Experimental results

Task: give the experimental result for Mn0.5Zn0.5Fe2O4 (Fd-3m, powder, spinel, nanocrystalline, nominal composition, secondary Fe2O3 phase present).
Answer: unit cell a = 8.424 Å

Task: give the experimental result for Mg0.32Ho0.68 (Im-3m, β, W type (bcc)).
Answer: unit cell a = 3.82 Å

Task: give the experimental result for Tl3Co(NO2)6.
Answer: unit cell a = 10.74 Å

Q: What unit cell has been measured for Pb2YSr2Cu3O8 (P4/mmm, 2123 structure, tetragonal)?
A: a = 3.8 Å, c = 15.8 Å.

Q: What unit cell has been measured for CsH (rock-salt)?
A: a = 6.389 Å.

Task: give the experimental result for AuZn (β' cP2).
Answer: unit cell a = 3.15 Å

Task: give the experimental result for Au0.65Sb0.35Li (ordered Zintl phase).
Answer: unit cell a = 6.453 Å

Q: What unit cell has been measured for La2Cu2Mg (P4/mbm, Mo2FeB2 type)?
A: c = 3.97 Å.

Q: What unit cell has been measured for UTeN (P4/nmm, PbFCl type)?
A: a = 3.958 Å, c = 7.63 Å.

Q: What unit cell has been measured for CuCo2O4 (Fd-3m, film, spinel)?
A: a = 8.108 Å.

Task: give the experimental result for Sb (rhombohedral, hexagonal axes).
Answer: unit cell a = 4.308 Å

Q: What unit cell has been measured for Mg24Y5 (I-43m, αMn type)?
A: a = 11.25 Å.

Q: What unit cell has been measured for MnSnTa2O8 (wodginite)?
A: a = 9.489 Å, b = 11.429 Å, c = 5.105 Å.

Q: What unit cell has been measured for Mg6Fe2CO3(OH)16(H2O)4 (R-3m, pyroaurite)?
A: a = 6.19 Å, c = 46.54 Å.

Q: What unit cell has been measured for CsBi3S5 (Pmnb setting)?
A: a = 4.064 Å, b = 12.098 Å, c = 21.098 Å.

Task: give the experimental result for MnGd2Mn2Ge3O12 (Ia-3d, powder, garnet).
Answer: unit cell a = 12.482 Å

Task: give the experimental result for Fe4N (powder, γ, in multiphase product, ammonia at 450 C).
Answer: unit cell a = 3.799 Å

Q: What unit cell has been measured for TiO (monoclinic low-temperature, unique axis c, gamma 107 deg 32 min)?
A: a = 9.355 Å, b = 5.868 Å, c = 4.135 Å.

Q: What unit cell has been measured for Rh2FeSn (tetragonally distorted Heusler, 293 K)?
A: a = 4.15 Å, c = 6.912 Å.

Q: What unit cell has been measured for HfGe2 (orthorhombic)?
A: a = 3.815 Å, b = 15.004 Å, c = 3.78 Å.

Q: What unit cell has been measured for NaMnFeF6 (trigonal)?
A: a = 9.042 Å, c = 4.995 Å.

Task: give the experimental result for CaCO3 (vaterite, 298 K).
Answer: unit cell a = 7.135 Å, c = 8.524 Å

Task: give the experimental result for Gd2O3 (Ia-3, C-type (cubic Mn2O3 type)).
Answer: unit cell a = 10.797 Å

Task: give the experimental result for PbZr0.6Ti0.4O3 (R3c, powder, rhombohedral perovskite, hexagonal axes, 9 K).
Answer: unit cell a = 5.76 Å, c = 14.251 Å